Values from experiment

[experimental] As (gray, 293 K): density = 5.72 g/cm³
[experimental] Bi (R-3m, calculated from cell): density = 9.798 g/cm³
[experimental] Pu (δ', body-centred tetragonal, high-temperature phase, actual measurement temperature unclear): density = 16 g/cm³
[experimental] K2TeCl6: density = 2.645 g/cm³
[experimental] SiO2 (quartz, specific gravity, crystalline varieties): density = 2.6 g/cm³
[experimental] (NH4)2SiF6 (P-3m1, bararite, calculated from the X-ray cell): density = 2.144 g/cm³
[experimental] K2Hg3S4 (orthorhombic): density = 5.68 g/cm³
[experimental] Au: density = 19.23 g/cm³
[experimental] Al4SiO8 (Pbam, 2:1 mullite, 298 K): density = 3.125 g/cm³
[experimental] FePO4 (Pnma, heterosite, calculated from X-ray cell): density = 3.672 g/cm³
[experimental] Ni (initial density of shock samples): density = 8.874 g/cm³
[experimental] K4Fe(CN)6(H2O)3 (monoclinic, 290 K): density = 1.853 g/cm³